| composition | elastic constant C33 [GPa], measured |
|---|---|
| TiO2 (tetragonal) | 470 |
| Sr4KLiNb10O30 (tetragonal, 293 K) | 194 |
| Mn2SiO4 (400 K) | 204 |
| BaTiO3 (perovskite, ferroelectric, constant electric field, 298 K) | 160 |
| Tl (hexagonal, 300 K) | 53 |
| V2O3 (high-temperature metallic phase, 298 K) | 316 |
| Sn (white, 77 K) | 100 |
| Zn (P63/mmc, hcp, 77 K) | 68 |
| TiO2 (P42/mnm, rutile) | 482 |
| CdS (hexagonal, class 6mm) | 94 |
| SnF2 (monoclinic, Cartesian axes 1 along a, 2 along b, 293 K) | 34 |
| TeO2 (P41212, paratellurite) | 106 |